The band gap is 0.27 eV for U₃Ni₃Sb₄, 0 eV for UCu₂Sn, 0 eV for U₆Ni and 0 eV for USb₂.